Experimental results

formula	melting point (lab-measured) [K]
TmTe (Fm-3m)	2140
Pu2C3	2280
Cu2SiS3 (H.T.)	1200
Al2O3	2330
Ir (approximate)	2720
GaSe (hexagonal, layered)	1210
AlCl3 (above listed boiling (sublimation) point of 453 K)	465
TiB2 (P6/mmm)	3500
WO3 (tetragonal)	1750
Tc (hcp)	2450
Li3AlF6 (epsilon)	1060
CO (solid)	68
KF(H2O)4 (congruent)	292
Er	1800
Al2Se3 (α)	1250
Fe2SiO4 (orthorhombic)	1490